As measured, Na2Mg(CO3)2 (R-3, at 589 nm, eitelite, along c) is found to have a refractive index of 1.4502. As measured, NaAlSiO4 (at 589 nm, nepheline, along c) is found to have a refractive index of 1.528. Mg3Si2O5(OH)4 (at 589 nm, serpentine, middle principal value) was studied experimentally, and its refractive index equals 1.56. SiO2 (at 589 nm, low quartz (β-quartz in source's naming), along c) was studied experimentally, and its refractive index equals 1.5523.